Reported measurements

| composition | thermal conductivity [W/(m K)], measured |
|---|---|
| Eu (150 K) | 17 |
| C (graphite, highly oriented pyrolytic graphite, along c, 298 K) | 10 |
| Ho3Al5O12 (Ia-3d, garnet, 300 K) | 9.3 |
| B (amorphous) | 3.22 |